Values from experiment

Pb(Zn0.133Nb0.267Zr0.282Ti0.318)O3 (ceramic, perovskite, with sintering aid, sintered at 750 C) was studied experimentally, and its static permittivity equals 1310. CsH3(SeO3)2 (component eps11, at 100 kHz, 273 K) was studied experimentally, and its static permittivity equals 80. Co(NH4)2(SO4)2(H2O)6 (monoclinic, static (infinite wavelength), along b) was studied experimentally, and its static permittivity equals 5.58. CdTe (approximate, below 100 kHz) was studied experimentally, and its static permittivity equals 11. As measured, Bi2ZnB2O7 (Pba2, orthorhombic, component eps22, constant stress, 298 K) is found to have a static permittivity of 18.5. As measured, Al2O3 (ceramic, 99.5% pure alumina) is found to have a static permittivity of 10. As measured, SrTiO3 (248 K) is found to have a static permittivity of 380. As measured, Ca4SrNb2TiO12 (ceramic, at 3.59 GHz) is found to have a static permittivity of 52. As measured, Al2O3 (at 1 MHz, 298 K) is found to have a static permittivity of 8.8. LaGaO3 (orthorhombic perovskite) was studied experimentally, and its static permittivity equals 26. BaTi0.85Mn0.15O3 (ceramic, at microwave frequency) was studied experimentally, and its static permittivity equals 60. As measured, LiNbO3 (unclamped, congruent, undoped, in the basal plane, 298 K) is found to have a static permittivity of 87.